Values from experiment

As measured, (Tl0.5Pb0.5)Sr2Ca2Cu3O9 (Tl-1223) is found to have a superconducting temperature of 122 K.
As measured, Mo0.815Re0.185 is found to have a superconducting temperature of 8.27 K.
As measured, YBa2Cu4O8 (ceramic, 124 phase, diamagnetic onset) is found to have a superconducting temperature of 80 K.
As measured, Y0.5Pr0.5Ba2Cu3O7 (oxygen content 7-delta) is found to have a superconducting temperature of 34 K.
YBa1.8La0.2Cu3O7.10 (orthorhombic 1-2-3, zero resistance) was studied experimentally, and its superconducting temperature equals 82 K.
C1.30Y (I-43d, D5c) was studied experimentally, and its superconducting temperature equals 8.2 K.
Bi2Sr2CuO6 (Bi-2201, highest value for this oxide) was studied experimentally, and its superconducting temperature equals 10 K.
Sr0.6La0.4Fe2As2 (synthesized at 2 GPa, 70% shielding fraction) was studied experimentally, and its superconducting temperature equals 22 K.
YBa2Cu3O7 (slightly oxygen-deficient) was studied experimentally, and its superconducting temperature equals 90.83 K.
As measured, FeTe0.8S0.2 (zero resistivity, as-prepared, granular, unspecified excess Fe) is found to have a superconducting temperature of 6.8 K.
Nb0.77Si0.23 (Pm-3n, A15, made by explosive compression, off-stoichiometric, 23 at.% Si) was studied experimentally, and its superconducting temperature equals 19 K.
As measured, Nb (film, sputtered polycrystalline film, RRR 4.4, transition midpoint) is found to have a superconducting temperature of 9.23 K.